Laboratory data

NbSi2 (P6222, hexagonal) by measurement -> microindentation hardness 1050 kgf/mm²
TaC (cubic, typical literature value, Knoop or Vickers) by measurement -> microindentation hardness 1500 kgf/mm²
Mo (film, deposited at 704 °C, grain size 85 um) by measurement -> microindentation hardness 169 kgf/mm²
Cu2GeSe3 (diamond type) by measurement -> microindentation hardness 307 kgf/mm²
ZrC0.80 (load 50 g) by measurement -> microindentation hardness 2430 kgf/mm²
Ge (vacuum-annealed 3 days at 900 C, loads 20 and 50) by measurement -> microindentation hardness 580 kgf/mm²
Mo2B5 (50 g load, 293 K) by measurement -> microindentation hardness 3220 kgf/mm²
Ga2Te3 (defect zinc blende) by measurement -> microindentation hardness 240 kgf/mm²